Laboratory data

[experimental] U2N2Se (P-3m1): magnetic order = antiferromagnetic
[experimental] CeSb (zero or low applied field, low temperature): magnetic order = antiferromagnetic
[experimental] Yb3Pt4 (zero field): magnetic order = antiferromagnetic
[experimental] PuP (NaCl type): magnetic order = ferromagnetic